composition, source, Curie temperature [K]
SrFe6Cr6O19, measured, 400
"CrO2 (film, epitaxial)", measured, 390